Experimental results

compound & method & density [g/cm³] \\
\hline
PbSeO3 (molybdomenite, synthetic, measured specific gravity) & experiment & 7.07 \\
MgSiO3 (R-3, ilmenite, from X-ray cell) & experiment & 3.81 \\